{"formula": "La2(SeO3)3 (powder, anhydrous crystalline, 298.15 K)", "source": "experimental", "formation enthalpy [kJ/mol]": -2852.2}
{"formula": "Mg(VO3)2 (298 K)", "source": "experimental", "formation enthalpy [kJ/mol]": -2202}
{"formula": "Pt5Se4 (298 K)", "source": "experimental", "formation enthalpy [kJ/mol]": -265.4}
{"formula": "MgAl2O4 (spinel, 298 K)", "source": "experimental", "formation enthalpy [kJ/mol]": -2299.3}
{"formula": "SiO2 (298 K)", "source": "experimental", "formation enthalpy [kJ/mol]": -914.4}
{"formula": "FeP2 (298 K)", "source": "experimental", "formation enthalpy [kJ/mol]": -192}
{"formula": "CuBr (298 K)", "source": "experimental", "formation enthalpy [kJ/mol]": -104}
{"formula": "NaBr(H2O)2 (monoclinic, 298 K)", "source": "experimental", "formation enthalpy [kJ/mol]": -953}
{"formula": "CsAl(SO4)2(H2O)12 (298 K)", "source": "experimental", "formation enthalpy [kJ/mol]": -6094.8}
{"formula": "IrS2 (298 K)", "source": "experimental", "formation enthalpy [kJ/mol]": -144.8}
{"formula": "Al2O3(H2O)3 (hydrargillite (gibbsite), 298 K)", "source": "experimental", "formation enthalpy [kJ/mol]": -2567.7}
{"formula": "TiBr3 (298.15 K)", "source": "experimental", "formation enthalpy [kJ/mol]": -550.2}
{"formula": "CaMgSiO4 (monticellite, 298 K)", "source": "experimental", "formation enthalpy [kJ/mol]": -2263.1}
{"formula": "Tm2O3 (Ia-3, C-type cubic (bixbyite), 298 K)", "source": "experimental", "formation enthalpy [kJ/mol]": -1890}
{"formula": "RhBr3 (298 K)", "source": "experimental", "formation enthalpy [kJ/mol]": -209.3}
{"formula": "BaCO3 (witherite, 298 K)", "source": "experimental", "formation enthalpy [kJ/mol]": -1213}
{"formula": "FeSO4 (298 K)", "source": "experimental", "formation enthalpy [kJ/mol]": -928.4}
{"formula": "NiO (NaCl type)", "source": "experimental", "formation enthalpy [kJ/mol]": -240}
{"formula": "Sb2O5", "source": "experimental", "formation enthalpy [kJ/mol]": -963}
{"formula": "MoO2Cl2 (298 K)", "source": "experimental", "formation enthalpy [kJ/mol]": -732.1}
{"formula": "Na3Sc(SO4)3", "source": "experimental", "formation enthalpy [kJ/mol]": -3954}
{"formula": "TiCl2 (CdI2 type, 298 K)", "source": "experimental", "formation enthalpy [kJ/mol]": -513.8}
{"formula": "Fe2(SO4)3 (298 K)", "source": "experimental", "formation enthalpy [kJ/mol]": -2581.5}
{"formula": "NH4(Co(NH3)2(NO2)4) (298.15 K)", "source": "experimental", "formation enthalpy [kJ/mol]": -837.6}